Laboratory data

- YbHCl (P4/nmm, PbFCl type (matlockite)): unit cell (measured) a = 3.856 Å, c = 6.806 Å
- Mn3O4 (hausmannite): unit cell (measured) a = 5.762 Å, c = 9.47 Å
- CsNb3O8 (R-3m, rhombohedral R-3m): unit cell (measured) a = 7.5 Å
- Co3N (hexagonal): unit cell (measured) a = 2.663 Å, c = 4.36 Å
- AmOI (P4/nmm, PbFCl type): unit cell (measured) a = 4.011 Å, c = 9.204 Å
- Rb2PtF6 (trigonal): unit cell (measured) a = 5.96 Å, c = 4.83 Å
- C (P63/mmc, graphite, natural specimen, 288 K): unit cell (measured) a = 2.461 Å, c = 6.708 Å
- ZnO (P63mc, wurtzite): unit cell (measured) a = 3.249 Å, c = 5.203 Å
- KCeF4 (Fm-3m, α, cubic fluorite type, unannealed, metal atoms statistically distributed): unit cell (measured) a = 5.906 Å
- AuHf2 (I4/mmm, C11b): unit cell (measured) a = 3.231 Å, c = 11.606 Å
- NiCl2(H2O)6 (nickelbischofite, I2/m setting): unit cell (measured) a = 8.786 Å, b = 7.076 Å, c = 6.625 Å
- Xe (fcc): unit cell (measured) a = 6.35 Å
- LiSmS2 (Fm-3m, NaCl type, cations statistically distributed): unit cell (measured) a = 5.588 Å
- BaO: unit cell (measured) a = 5.539 Å
- CuTa2O6 (orthorhombic): unit cell (measured) a = 7.523 Å, b = 7.525 Å, c = 7.52 Å
- Cs3Mo2O6F3 (P63/mmc, Cs3Fe2F9 type): unit cell (measured) a = 6.389 Å, c = 15.1 Å